AuTeI is characterized by a band gap of 0.9 eV.

The band gap of Au3Cu is 0 eV, as it is metallic.